Measured properties

[experimental] Si (for Au): activation energy of diffusion = 2.4 eV
[experimental] NaCl (for Ca, 953 to 1068 K): activation energy of diffusion = 1.55 eV